## C (polycrystal, graphite, bulk polycrystalline)
Lab-measured results
Young's modulus: 6.9 GPa